By experiment, one obtains for Ti3AlC2 (ceramic) a density of 4.2 g/cm³.
By experiment, one obtains for Ni18Bi3AsS16 (arsenohauchecornite, tetragonal, calculated from X-ray cell) a density of 6.5 g/cm³.
Measurements on Tl5Ag4As6SbS15 (raberite) yield a density of 5.7 g/cm³.
Measurements on Bi2Se3 (hexagonal, 298 K) yield a density of 7.5 g/cm³.
By experiment, one obtains for Al2SiO5 (kyanite, specific gravity) a density of 3.6 g/cm³.
Measurements on Fe13Ge8 (P63/mmc, η) yield a density of 7.8 g/cm³.
Measurements on KTiMn2Fe2(PO4)4(OH)3(H2O)15 (matveevite, measured specific gravity) yield a density of 2.3 g/cm³.
By experiment, one obtains for Zn2SiO4 (R-3, willemite) a density of 3.9 g/cm³.
Measurements on Cu (polycrystal, wire) yield a density of 8.9 g/cm³.
By experiment, one obtains for Fe (α, before immersion in liquid air) a density of 7.9 g/cm³.
By experiment, one obtains for CaCl2(H2O)6 (P321, antarcticite, specific gravity) a density of 1.7 g/cm³.
Measurements on CaCu(AsO4)(OH) (P212121, conichalcite, calculated from X-ray cell) yield a density of 4.3 g/cm³.